Laboratory data

Task: give the experimental result for DyPd2Sn (Fm-3m, L2_1 (Heusler)).
Answer: Curie-Weiss temperature -9.3 K

Q: What Curie-Weiss temperature has been measured for PrNiGe2 (Cmcm, CeNiSi2 type)?
A: 5 K.

Task: give the experimental result for Cd0.2Co0.8Fe2O4 (Fd-3m, spinel).
Answer: Curie-Weiss temperature 760 K

Task: give the experimental result for Cs2VCl6 (Curie-Weiss fit to susceptibility).
Answer: Curie-Weiss temperature -138 K

Q: What Curie-Weiss temperature has been measured for Li2MnF6?
A: 0 K.

Q: What Curie-Weiss temperature has been measured for Er (polycrystal)?
A: 36 K.

Task: give the experimental result for Nd0.62Pb0.38MnO3 (distorted perovskite).
Answer: Curie-Weiss temperature 225 K

Task: give the experimental result for Fe7Si8O22(OH)2 (grunerite).
Answer: Curie-Weiss temperature 67 K